Laboratory data

| compound | linear thermal expansion coefficient [10⁻⁶/K], measured |
|---|---|
| ZrN (cubic) | 5.9 |
| Pt0.678Rh0.322 (273 to 573 K) | 9.27 |
| Si3N4 (ceramic, typical value) | 3.1 |
| La0.6Sr0.4MnO3 | 10.8 |
| NbC | 7.02 |
| Al (98.8-99.6% Al, smoothed data, 273 to 573 K) | 25.6 |
| Cu0.332Ni0.668 (well-annealed, provisional evaluated values, 293 K) | 13.9 |
| WC | 4.3 |
| Sm3S4 (I-43d, Th3P4 type) | 11.8 |
| Co0.95Pd0.05Te0.05Sb3 (Im-3, skutterudite, 303 to 773 K) | 10.7 |
| H2O (ice, average value) | 50.4 |
| Al (commercial purity, 99.5%, 293 to 373 K) | 23.5 |